According to lab measurements, Fe (99.97% pure, 273 to 373 K) has a linear thermal expansion coefficient of 12 10⁻⁶/K.
In the laboratory, Y2Fe14B (P42/mnm, above Curie temperature (paramagnetic), along c) shows a linear thermal expansion coefficient of 13 10⁻⁶/K.
In the laboratory, TiSi2 (Cmcm, film, C49, from film stress on Si and sapphire substrates, 343 to 643 K) shows a linear thermal expansion coefficient of 11 10⁻⁶/K.
According to lab measurements, Y3Fe5O12 (garnet) has a linear thermal expansion coefficient of 10 10⁻⁶/K.
In the laboratory, Ga2Se3 (200 K) shows a linear thermal expansion coefficient of 8.1 10⁻⁶/K.
In the laboratory, Al2O3 (hexagonal) shows a linear thermal expansion coefficient of 7.6 10⁻⁶/K.
In the laboratory, TaSi2 (ceramic, mean up to 1700 K) shows a linear thermal expansion coefficient of 8.4 10⁻⁶/K.
According to lab measurements, Ni (commercial purity, 99.5% Ni, 298 to 873 K) has a linear thermal expansion coefficient of 16 10⁻⁶/K.
In the laboratory, Al2O3 (ceramic, 99% Al2O3 substrate) shows a linear thermal expansion coefficient of 6.8 10⁻⁶/K.
According to lab measurements, TiO2 (I41/amd, anatase, along c, 1173 K) has a linear thermal expansion coefficient of 10 10⁻⁶/K.
According to lab measurements, MgAl2O4 (spinel, 298 to 1173 K) has a linear thermal expansion coefficient of 6.7 10⁻⁶/K.
According to lab measurements, SiC (ceramic, α, hot-pressed with 2 wt% BeO) has a linear thermal expansion coefficient of 3.7 10⁻⁶/K.
According to lab measurements, Sr0.5Zr2P3O12 (along a, 298 to 773 K) has a linear thermal expansion coefficient of 3.6 10⁻⁶/K.
In the laboratory, SiO2 (quartz, typical value, along c) shows a linear thermal expansion coefficient of 9 10⁻⁶/K.
According to lab measurements, HfB2 (along c, 1100 to 1800 K) has a linear thermal expansion coefficient of 6.9 10⁻⁶/K.
In the laboratory, U (α, along b, 298 to 598 K) shows a linear thermal expansion coefficient of -2.4 10⁻⁶/K.
According to lab measurements, Fe3O4 (Fd-3m, inverse spinel, 573 K) has a linear thermal expansion coefficient of 14 10⁻⁶/K.
In the laboratory, Ni (373 to 473 K) shows a linear thermal expansion coefficient of 14 10⁻⁶/K.
According to lab measurements, Pb0.884Cd0.116Te (powder, smoothed fit to measured a(T), 200 K) has a linear thermal expansion coefficient of 20 10⁻⁶/K.
According to lab measurements, La2Zr2O7 (plasma-sprayed coating material, 1273 K) has a linear thermal expansion coefficient of 9.1 10⁻⁶/K.
In the laboratory, Al2TiO5 (pseudobrookite, Bbmm setting, along c) shows a linear thermal expansion coefficient of -2.7 10⁻⁶/K.
According to lab measurements, TiO2 (tetragonal, along c, 293 to 1073 K) has a linear thermal expansion coefficient of 10 10⁻⁶/K.
According to lab measurements, Lu2O3 (Ia-3) has a linear thermal expansion coefficient of 5.3 10⁻⁶/K.
In the laboratory, Mo (standard conditions) shows a linear thermal expansion coefficient of 5.2 10⁻⁶/K.